Ni (wire, 78 K) | measured | shear modulus 86.5 GPa
Ge33As12Se55 (amorphous) | measured | shear modulus 8.965 GPa
CdTe | measured | shear modulus 14.2 GPa
MnO (isotropic average, 400 K) | measured | shear modulus 66.7 GPa
Mg0.8Fe0.2O (magnesiowüstite) | measured | shear modulus 105 GPa
B (R-3m, β-rhombohedral (R-105)) | measured | shear modulus 203 GPa
W (polycrystal) | measured | shear modulus 151 GPa
MgSiO3 (polycrystal, bridgmanite, 298 K) | measured | shear modulus 175 GPa
MgSiO3 (R-3, akimotoite) | measured | shear modulus 132 GPa
Al4.76Si1.24O9.62 (Pbam, mullite, isotropic average) | measured | shear modulus 86.8 GPa
Mg1.8Fe0.2SiO4 (Pnma, olivine, 1500 K) | measured | shear modulus 61.7 GPa
CaCO3 (calcite, isotropic average, 298 K) | measured | shear modulus 32 GPa
SiO2 (amorphous, vitreous silica, 298 K) | measured | shear modulus 31.1 GPa
Al2O3 (R-3c, corundum) | measured | shear modulus 161.3 GPa
MgCO3 (magnesite, isotropic average, 298 K) | measured | shear modulus 68 GPa
Ca0.75Fe4Sb12 (Im-3, polycrystal, skutterudite, 99% dense, 298 K) | measured | shear modulus 49 GPa
MgO(Al2O3)3.5 (spinel, 298 K) | measured | shear modulus 114.8 GPa
Gd (P63/mmc, hcp) | measured | shear modulus 22.36 GPa
Ni | measured | shear modulus 77 GPa
Pd (673 K) | measured | shear modulus 46 GPa
MgAl2O4 (polycrystal, cubic, polycrystal average from single-crystal data, 293 K) | measured | shear modulus 107 GPa
Ag (Fm-3m, fcc (A1), 298 K) | measured | shear modulus 30.2 GPa
Au | measured | shear modulus 28.5 GPa
CaMg(CO3)2 (dolomite) | measured | shear modulus 45 GPa